Researchers measured Ba2NaNb5O15 and found that its piezoelectric coefficient e15 is 2.8 C/m².

When ZnO (hexagonal 6mm) is measured, the piezoelectric coefficient e15 is -0.59 C/m².

When LiNbO3 (trigonal) is measured, the piezoelectric coefficient e15 is 3.7 C/m².